compound & method & static permittivity \\
\hline
Na2SO4(H2O)10 (mirabilite) & experiment & 8.3 \\
ZnS (F-43m, zincblende) & experiment & 8.3 \\
C (Fd-3m, diamond, at 1 MHz, 298 K) & experiment & 5.7 \\
BeO (P63mc, wurtzite, clamped, along c) & experiment & 7.7 \\